Mg2SiO4 (forsterite, along [110]) | experimental | longitudinal speed of sound 8.8 km/s
MgAl2O4 (298 K) | experimental | longitudinal speed of sound 10 km/s
TeO2 (along [110]) | experimental | longitudinal speed of sound 4.2 km/s
Mg0.85Fe0.15SiO3 (pyroxene, natural crystal, En85) | experimental | longitudinal speed of sound 7.8 km/s
LiIn (along [100], 293 K) | experimental | longitudinal speed of sound 3.3 km/s
KCl (along [111], 298 K) | experimental | longitudinal speed of sound 3.6 km/s
Ca48Mg27Cu25 (amorphous) | experimental | longitudinal speed of sound 3.8 km/s
Si3N4 (P63/m, ceramic, β, textured, hot-pressed with 2.5% MgO, along hot-pressing axis) | experimental | longitudinal speed of sound 11 km/s
Pb0.05Sn0.95Te (Fm-3m, NaCl type, along [110], 298 K) | experimental | longitudinal speed of sound 3.3 km/s
Fe3O4 (Fd-3m, magnetite, along theta=55 deg, phi=45 deg) | experimental | longitudinal speed of sound 7.5 km/s
C (Fd-3m, film, diamond, CVD diamond, (220) orientation, along [110]) | experimental | longitudinal speed of sound 18 km/s
La0.75Fe3CoSb12 (Im-3, skutterudite, over 95% dense, 298 K) | experimental | longitudinal speed of sound 4.5 km/s